[measured] Er(OH)3 (hexagonal): unit cell = a = 6.23 Å, c = 3.51 Å
[measured] Ni5P2 (powder, LT, Ni5P2 type, 298 K): unit cell = c = 12.325 Å
[measured] S (α): unit cell = a = 10.44 Å, c = 24.37 Å
[measured] BaAl2Si3O10(H2O)4 (edingtonite, orthorhombic, natural mineral, Staré Ransko, minor Na, K, Mg): unit cell = a = 9.524 Å, b = 9.62 Å, c = 6.5 Å
[measured] Rb3(AlS2)3(GeS2)7 (monoclinic): unit cell = a = 6.754 Å, b = 37.782 Å, c = 6.752 Å
[measured] AuIn2 (Fm-3m, CaF2 type): unit cell = a = 6.517 Å
[measured] NdFe4Al8 (I4/mmm, ThMn12 type): unit cell = a = 8.78 Å, c = 5.04 Å
[measured] Bi1.5ZnNb1.5O7 (Fd-3m, cubic pyrochlore (α-BZN)): unit cell = a = 10.556 Å